{"formula": "InP (acceptor, P site, for Ge)", "source": "measured", "defect level above the valence band [meV]": 210}
{"formula": "Hg0.61Cd0.39Te (film, acceptor, As-implanted MBE film, for Hg vacancy)", "source": "measured", "defect level above the valence band [meV]": 14.5}
{"formula": "GaN (P63mc, wurtzite, acceptor, Ga site, approximate, for Zn)", "source": "measured", "defect level above the valence band [meV]": 340}
{"formula": "ZnSe (acceptor, approximate, for N)", "source": "measured", "defect level above the valence band [meV]": 92}
{"formula": "Si (acceptor, ionization energy, for Al)", "source": "measured", "defect level above the valence band [meV]": 68.5}
{"formula": "SiC (F-43m, 3C, acceptor, Si site, for Al, 77 K)", "source": "measured", "defect level above the valence band [meV]": 257}
{"formula": "CdS (acceptor, Cd site, for Na)", "source": "measured", "defect level above the valence band [meV]": 169}
{"formula": "GaN (film, acceptor, activation energy, without oxygen codoping, for Mg)", "source": "measured", "defect level above the valence band [meV]": 170}
{"formula": "GaAs (acceptor, for Ge)", "source": "measured", "defect level above the valence band [meV]": 40.4}
{"formula": "GaP (acceptor, Ga site, for Zn)", "source": "measured", "defect level above the valence band [meV]": 70}
{"formula": "ZnO (As-related acceptor, deeper of two, for As)", "source": "measured", "defect level above the valence band [meV]": 164}
{"formula": "ZnO (film, acceptor, P-implanted film, approximate, for P, 8 K)", "source": "measured", "defect level above the valence band [meV]": 120}